Laboratory data

Measurements on Ag (at 357 nm, mainly polished surfaces, 298 K) yield a reflectance of 75 %.
Measurements on Zn (at 3060 nm, cast) yield a reflectance of 96 %.
Measurements on Cu (at 600 nm) yield a reflectance of 94 %.
By experiment, one obtains for CdS (P63mc, at 640 nm, greenockite, polished section) a reflectance of 18 %.
Measurements on Rh (film, at 1500 nm, evaporated film, 7 deg incidence, hemispherical collection, 298 K) yield a reflectance of 84 %.
By experiment, one obtains for Rh (film, at 220 nm, freshly deposited film, 298 K) a reflectance of 58 %.
By experiment, one obtains for ZnS (F-43m, at 600 nm, sphalerite, natural mineral, mean of measurements, in air) a reflectance of 17 %.
Measurements on Sb2S2O (at 640 nm, kermesite, R2, maximum of bireflectance pair) yield a reflectance of 28 %.
Measurements on Gd (at 600 nm, smooth surface, 298 K) yield a reflectance of 60 %.
By experiment, one obtains for CuFe2S3 (at 420 nm, cubanite, minimum) a reflectance of 24 %.
Measurements on Au (film, at 8000 nm) yield a reflectance of 99 %.
Measurements on Pb9As13S28 (P21, at 400 nm, liveingite, R1, minimum for polarised light) yield a reflectance of 40 %.